Experiment gives SiC (P63mc, at 671 nm, 4H, in the basal plane) a refractive index of 2.6.
Experiment gives SiO2 (amorphous, at 1600 nm, fused silica) a refractive index of 1.4.
Experiment gives CsK2Sb (at 532 nm) a refractive index of 3.2.
Experiment gives Li2SO4 (at 589 nm, monoclinic, single value for anisotropic crystal) a refractive index of 1.5.
Experiments find that CaMg0.9Ti0.1Al0.2Si1.8O6 (at 589 nm, diopside, 11 wt% CaTiAl2O6 in diopside, greatest principal value) has a refractive index of 1.7.
Experiment gives SiO2 (amorphous, film, waveguide layer) a refractive index of 1.4.
Experiment gives GaP (at 632.8 nm) a refractive index of 3.3.
Experiment gives Na3PO4(H2O)6 (at 589 nm, least principal value) a refractive index of 1.5.
Experiment gives Fe2(SO4)3(H2O)9 (at 589 nm, coquimbite) a refractive index of 1.6.
Experiments find that K2SO4 (at 656.3 nm, arcanite, least principal value) has a refractive index of 1.5.
Experiment gives FeOOH (Pnma, at 589 nm, goethite, middle principal value) a refractive index of 2.4.
Experiments find that Se (at 10600 nm, trigonal (32), along c, 293 K) has a refractive index of 3.5.
Experiment gives Ge2Sb2Te5 (film, at 405 nm, crystalline phase, 298 K) a refractive index of 2.6.
Experiments find that LiF (at 5000 nm) has a refractive index of 1.3.
Experiment gives SiO2 (at 546 nm, quartz, in the basal plane, 473 K) a refractive index of 1.5.
Experiment gives NaNiF3 (at 589 nm) a refractive index of 1.5.